Values from experiment

According to lab measurements, InSb (lower Zn concentration, Q 2.61 eV, for Zn) has a diffusion prefactor D0 of 5.3e+07 cm²/s.
In the laboratory, Zr (polycrystal, β, for C, 1373 to 1873 K) shows a diffusion prefactor D0 of 0.036 cm²/s.
According to lab measurements, PbO (polycrystal, for Pb, 673 to 863 K) has a diffusion prefactor D0 of 100000 cm²/s.
In the laboratory, InSb (for Ni) shows a diffusion prefactor D0 of 1e-07 cm²/s.
In the laboratory, Cu0.883Al0.117 (polycrystal, for Cu, 1073 to 1313 K) shows a diffusion prefactor D0 of 0.61 cm²/s.
In the laboratory, Ti0.832Cr0.168 (Im-3m, bcc, 18 wt% Cr, for Cr, 1198 to 1451 K) shows a diffusion prefactor D0 of 0.09 cm²/s.
According to lab measurements, Cu (for P, 847 to 1319 K) has a diffusion prefactor D0 of 0.0031 cm²/s.
In the laboratory, GaAs (for Zn, 1173 to 1373 K) shows a diffusion prefactor D0 of 3e-07 cm²/s.
According to lab measurements, Ni (for Sn, 1242 to 1642 K) has a diffusion prefactor D0 of 4.6 cm²/s.
According to lab measurements, Na (bcc, for Na) has a diffusion prefactor D0 of 0.22 cm²/s.
In the laboratory, Ti0.967Co0.033 (polycrystal, for Ti, 1166 to 1617 K) shows a diffusion prefactor D0 of 0.0016 cm²/s.
According to lab measurements, W (self-diffusion, for W) has a diffusion prefactor D0 of 5 cm²/s.
In the laboratory, Fe (polycrystal, α, paramagnetic, for Fe, 1048 to 1087 K) shows a diffusion prefactor D0 of 118 cm²/s.
According to lab measurements, Cu (for Pd, 1080 to 1328 K) has a diffusion prefactor D0 of 1.7 cm²/s.
In the laboratory, Fe (δ, for Ni, 1746 to 1767 K) shows a diffusion prefactor D0 of 9.7 cm²/s.
According to lab measurements, Sn (for Sn, along c) has a diffusion prefactor D0 of 4.2 cm²/s.
In the laboratory, Cd3Mg (ordered, for Cd, 327 to 363 K) shows a diffusion prefactor D0 of 0.00011 cm²/s.
In the laboratory, GaP (for Cr, 1173 to 1403 K) shows a diffusion prefactor D0 of 0.00062 cm²/s.
In the laboratory, Ni0.5Au0.5 (for Ni, 1149 to 1198 K) shows a diffusion prefactor D0 of 0.09 cm²/s.
In the laboratory, GaAs (for C) shows a diffusion prefactor D0 of 5e-08 cm²/s.
In the laboratory, Ge (for Sb) shows a diffusion prefactor D0 of 10 cm²/s.
According to lab measurements, Fe0.94Zn0.06 (interdiffusion, for Zn, 1068 to 1169 K) has a diffusion prefactor D0 of 11 cm²/s.
In the laboratory, Nb (for C) shows a diffusion prefactor D0 of 0.004 cm²/s.
In the laboratory, Si (interstitial mechanism, for H) shows a diffusion prefactor D0 of 0.01 cm²/s.
In the laboratory, Ti (Im-3m, β (bcc), low-temperature range of non-Arrhenius data, for Sn, 1173 to 1523 K) shows a diffusion prefactor D0 of 0.00038 cm²/s.
According to lab measurements, Cd (anisotropic, for Cd) has a diffusion prefactor D0 of 0.1 cm²/s.
According to lab measurements, V (Im-3m, bcc, for C) has a diffusion prefactor D0 of 0.0045 cm²/s.
According to lab measurements, Ni (chemical diffusion, dilute solute, for C, 873 to 1673 K) has a diffusion prefactor D0 of 0.12 cm²/s.
According to lab measurements, Si (for C) has a diffusion prefactor D0 of 2 cm²/s.
In the laboratory, AgZn (Im-3m, β, A2 bcc, for Ag, 623 to 873 K) shows a diffusion prefactor D0 of 0.0022 cm²/s.
In the laboratory, Al2O3 (polycrystal, self-diffusion, for O, 1673 to 2073 K) shows a diffusion prefactor D0 of 2 cm²/s.
In the laboratory, ZnSe (for Cu) shows a diffusion prefactor D0 of 1.7e-05 cm²/s.